compound, source, density [g/cm³]
"CuSO4 (Pnma, chalcocyanite, synthetic)", measured, 3.902
"Ag3AsS3 (proustite, specific gravity of natural mineral)", measured, 5.55
"K2SiF6 (Fm-3m, hieratite, from X-ray cell)", measured, 2.719
Ni(CN)2 (tetragonal), measured, 2.393
InAsO4(H2O)2 (yanomamite), measured, 3.92
Bi2O3, measured, 9
Ca(NO2)2(H2O)4 (273 K), measured, 1.674
Pb0.965Tl0.035 (77 K), measured, 11.559